Measured properties

Experiments find that C6.6CdCl2 (stage 1 graphite intercalation compound, c-axis identity period (layer repeat)) has a unit cell of c = 9.63 Å.
Experiment gives K2HgSnSe4 (tetragonal) a unit cell of a = 8.068 Å, c = 6.95 Å.